Experimental results

Experiments find that Fe0.5Tc0.5 (P42/mnm, sigma, annealed at 700 C) has a unit cell of a = 9.077 Å, c = 4.756 Å.